Measured properties

By experiment, one obtains for Cl2 (solid) a bulk modulus of 14 GPa.

By experiment, one obtains for Cd (hexagonal, Reuss value from single-crystal elastic constants, 200 K) a bulk modulus of 50 GPa.

Measurements on LiF yield a bulk modulus of 62 GPa.

By experiment, one obtains for Dy (adiabatic, 293 K) a bulk modulus of 41 GPa.

Measurements on NaCl (halite, isotropic polycrystal average) yield a bulk modulus of 25 GPa.

Measurements on NaNO3 (nitratine) yield a bulk modulus of 26 GPa.

Measurements on Mg0.923Si0.923Al0.154O3 (perovskite, K' fixed at 4, helium medium) yield a bulk modulus of 224 GPa.

By experiment, one obtains for Na (extrapolated to 0 K, 0 K) a bulk modulus of 7.5 GPa.

By experiment, one obtains for SiC (approximate) a bulk modulus of 220 GPa.

By experiment, one obtains for ZnS (F-43m, sphalerite) a bulk modulus of 75 GPa.

Measurements on Ni2Si (Pnma, Pbnm, third-order Birch-Murnaghan fit to 75 GPa) yield a bulk modulus of 147 GPa.

By experiment, one obtains for Nb (from measured elastic constants) a bulk modulus of 173 GPa.

Measurements on Tl (P63/mmc, hcp) yield a bulk modulus of 36 GPa.

By experiment, one obtains for Fe (Im-3m, bcc) a bulk modulus of 180 GPa.

Measurements on HfN (cubic) yield a bulk modulus of 306 GPa.

By experiment, one obtains for Al (adiabatic) a bulk modulus of 75 GPa.

By experiment, one obtains for Mg1.8Fe0.2SiO4 (Fd-3m, ringwoodite, adiabatic, anhydrous) a bulk modulus of 188 GPa.

By experiment, one obtains for LiF (Fm-3m, rock salt, from stiffness constants) a bulk modulus of 68 GPa.

Measurements on Fe3Al2Si3O12 (Ia-3d, garnet (almandite), isothermal, K0' set to 5.45, 298 K) yield a bulk modulus of 168 GPa.

Measurements on Al2O3 (ceramic, 99.5% pure, 298 K) yield a bulk modulus of 228 GPa.

By experiment, one obtains for ThO2 (isotropic average from single-crystal elastic constants, 298 K) a bulk modulus of 207 GPa.

Measurements on SiC (β) yield a bulk modulus of 224 GPa.

By experiment, one obtains for LiF (polycrystal, cubic, 293 K) a bulk modulus of 67 GPa.

By experiment, one obtains for Al2O3 (ruby, doped (ruby)) a bulk modulus of 254 GPa.

Measurements on HfO2 (powder, isothermal, K' assumed 5) yield a bulk modulus of 145 GPa.

Measurements on Pb (isothermal, 160 K) yield a bulk modulus of 45 GPa.

By experiment, one obtains for SrFCl a bulk modulus of 61 GPa.

By experiment, one obtains for CaF2 a bulk modulus of 84 GPa.

Measurements on CaSiO3 (perovskite) yield a bulk modulus of 232 GPa.

Measurements on Ar (solid, isothermal, 77.7 K) yield a bulk modulus of 1.3 GPa.

By experiment, one obtains for RbBr (adiabatic) a bulk modulus of 14 GPa.

Measurements on Fe (polycrystal, 298 K) yield a bulk modulus of 169 GPa.